Measured properties

In the laboratory, Al3C2B48 (tetragonal high-temperature form) shows a unit cell of a = 8.82 Å, c = 5.09 Å.